Values from experiment

Experiments find that CeCu2Si2 (nominal 10 at.% Cu excess, maximum of series) has a superconducting temperature of 0.68 K. Experiments find that Be22Mo (cubic (Be22Re type)) has a superconducting temperature of 2.5 K. Experiments find that Cu35Zr65 (amorphous, metallic glass) has a superconducting temperature of 2.2 K. Experiments find that Ni0.1Zr0.9 (A3) has a superconducting temperature of 1.5 K. Experiment gives OsZr a superconducting temperature of 1.5 K. Experiments find that Bi2Sr2Ca3Cu4O12 (film, 2234, ideal formula given; layer-by-layer sputtered, postannealed in O2) has a superconducting temperature of 90 K. Experiments find that SmBa2Cu3O7 (ceramic, oxygenated, quenched in air, oxygen content nominal) has a superconducting temperature of 88 K. Experiments find that SNBr0.4 (brominated polymeric (SN)x, approximate value) has a superconducting temperature of 0.36 K.